Q: What magnetic order has been measured for SrRuO3 (itinerant ferromagnetic metal)?
A: ferromagnetic.

Task: give the experimental result for Mn0.76Pd0.24 (γ, disordered alloy).
Answer: magnetic order antiferromagnetic

Q: What magnetic order has been measured for CrF3 (rhombohedral, VF3-related)?
A: antiferromagnetic.

Task: give the experimental result for Tb2PdSi3 (zero field).
Answer: magnetic order antiferromagnetic

Task: give the experimental result for YMnO3 (P63cm, hexagonal, weak ferromagnetic moment).
Answer: magnetic order antiferromagnetic

Task: give the experimental result for Fe2O3 (R-3c, hematite, below 250 K; weakly ferromagnetic above).
Answer: magnetic order antiferromagnetic

Task: give the experimental result for GdCo3 (collinear, Gd and Co spins antiparallel).
Answer: magnetic order ferrimagnetic

Task: give the experimental result for Fe2O3 (R-3c, hematite, below Morin transition at -10 C; weakly canted in c-plane above it).
Answer: magnetic order antiferromagnetic

Task: give the experimental result for LaMn1.9Fe0.1Si2 (conical and canted ferromagnetic structure below 50 K).
Answer: magnetic order ferromagnetic

Q: What magnetic order has been measured for Fe2(SO4)3 (P21/c, powder, monoclinic, L-type ferrimagnet, sublattice moments equal within error at 4.2 K, 4.2 K)?
A: antiferromagnetic.

Q: What magnetic order has been measured for EuAl2Ge2 (P-3m1, CaAl2Si2 type)?
A: antiferromagnetic.

Q: What magnetic order has been measured for FeAs (Pnma, helical)?
A: antiferromagnetic.

Q: What magnetic order has been measured for Dy (below 88 K, helical from 88 to 176 K)?
A: ferromagnetic.

Task: give the experimental result for SmBa2Cu3O6.9 (ordering of rare earth ions, oxygen content about 6.9).
Answer: magnetic order antiferromagnetic

Task: give the experimental result for Ni0.465Cu0.535 (4.2 K).
Answer: magnetic order ferromagnetic

Task: give the experimental result for YBa2Cu3O6.15 (powder, Cu in CuO2 planes).
Answer: magnetic order antiferromagnetic

Q: What magnetic order has been measured for CoMnO3 (ilmenite/corundum type, at room temperature)?
A: ferrimagnetic.

Q: What magnetic order has been measured for LaCo4B?
A: ferromagnetic.

Task: give the experimental result for CeIr(In0.925Cd0.075)5 (powder, inhomogeneous, large distribution of moments, 1.5 K).
Answer: magnetic order antiferromagnetic

Q: What magnetic order has been measured for RbMnF4(H2O) (canted, weak ferromagnetic component)?
A: antiferromagnetic.

Task: give the experimental result for GdPb3 (Pm-3m, AuCu3 type).
Answer: magnetic order antiferromagnetic

Task: give the experimental result for ErCr0.62Fe0.18Al0.20B3.8.
Answer: magnetic order antiferromagnetic

Task: give the experimental result for NdS1.45.
Answer: magnetic order ferromagnetic

Task: give the experimental result for HoAu2.
Answer: magnetic order antiferromagnetic

Q: What magnetic order has been measured for Mn3AlN?
A: ferromagnetic.

Q: What magnetic order has been measured for TbAl (noncollinear, metamagnetic in applied field)?
A: antiferromagnetic.

Q: What magnetic order has been measured for Fe0.35NbS2 (zigzag spin order)?
A: antiferromagnetic.

Task: give the experimental result for LaMnO3 (orthorhombic perovskite).
Answer: magnetic order antiferromagnetic

Task: give the experimental result for BaCoO3 (2H).
Answer: magnetic order antiferromagnetic

Task: give the experimental result for DyCoSn (Pnma, TiNiSi type).
Answer: magnetic order antiferromagnetic

Q: What magnetic order has been measured for La2CuO4.01 (orthorhombic)?
A: antiferromagnetic.

Task: give the experimental result for Yb2O3 (cubic (C)).
Answer: magnetic order antiferromagnetic